Laboratory data

Hg6Cl3O(OH) (eglestonite) was studied experimentally, and its density equals 8300 kg/m³.

As measured, Ar (solid, 20 K) is found to have a density of 1765 kg/m³.

La2O3 (P63/mmc, hexagonal) was studied experimentally, and its density equals 6510 kg/m³.

RaCl2 (monoclinic, 298 K) was studied experimentally, and its density equals 4910 kg/m³.

B (P41212, tetragonal (T192)) was studied experimentally, and its density equals 2398 kg/m³.

Ce2(WO4)3 (C2/c) was studied experimentally, and its density equals 6770 kg/m³.

Cu (298 K) was studied experimentally, and its density equals 8958 kg/m³.

As measured, HgS (metacinnabar) is found to have a density of 7800 kg/m³.